Reported measurements

Measurements on SrGd2Se4 (I-43d, Th3P4 type) yield a unit cell of a = 8.89 Å.

Measurements on Zr3P (P42/n, Ti3P type) yield a unit cell of a = 10.8 Å, c = 5.35 Å.

By experiment, one obtains for MnO2 (ramsdellite) a unit cell of c = 2.85 Å.

By experiment, one obtains for Ce (Fm-3m, α, fcc, low-temperature phase, formed below -157 C) a unit cell of a = 4.85 Å.

Measurements on LiH (Fm-3m, rock-salt, deuteride, 7LiD isotopic composition, 513 K) yield a unit cell of a = 4.11 Å.

By experiment, one obtains for DyCoB4 (298 K) a unit cell of a = 5.88 Å, b = 11.4 Å, c = 3.4 Å.

Measurements on (NH4)6P6O18(H2O) (R-3) yield a unit cell of a = 15.45 Å, c = 7.55 Å.

By experiment, one obtains for SrCl2 (Fm-3m, fluorite) a unit cell of a = 6.97 Å.

Measurements on Al2O3 (γ) yield a unit cell of a = 7.91 Å.

Measurements on DyMg (Pm-3m, CsCl type, 298 K) yield a unit cell of a = 3.78 Å.

Measurements on Mg2Zn11 (Pm-3, D8c) yield a unit cell of a = 8.55 Å.

By experiment, one obtains for Ca2AlSiO5.5 (rhombohedral perovskite superstructure, hexagonal axes, synthesised at 16 GPa) a unit cell of a = 5.24 Å, c = 32 Å.

By experiment, one obtains for Ca (Fm-3m, α, fcc) a unit cell of a = 5.56 Å.

By experiment, one obtains for LaB6 a unit cell of a = 4.14 Å.

By experiment, one obtains for PdO (powder, tetragonal, secondary phase in LaFe0.475Co0.475Pd0.05O3 catalyst) a unit cell of a = 3.04 Å, c = 5.34 Å.

By experiment, one obtains for NiSeO4 (powder, NiSO4 type, 297 K) a unit cell of a = 5.4 Å, b = 8.09 Å, c = 6.38 Å.

Measurements on ZnIn2S4 (R3m, hexagonal cell) yield a unit cell of a = 3.85 Å, c = 37.06 Å.

By experiment, one obtains for FeO (fcc lattice) a unit cell of a = 4.31 Å.

By experiment, one obtains for SiO2 (Fd-3m, β-cristobalite, 1573 K) a unit cell of a = 7.15 Å.

Measurements on BaUO3.3 (perovskite, oxidised in air, interstitial excess oxygen) yield a unit cell of a = 4.39 Å.

Measurements on CaNi3 (rhombohedral, may contain small amounts of adjacent phases) yield a unit cell of a = 5.03 Å, c = 24.27 Å.

Measurements on ErNi2B2C (I4/mmm, 298 K) yield a unit cell of a = 3.51 Å.

By experiment, one obtains for Al4Mn (decagonal quasicrystal, rounded period along tenfold axis, along c) a unit cell of c = 12 Å.

Measurements on MoS2 (P63/mmc, 2H) yield a unit cell of a = 3.16 Å.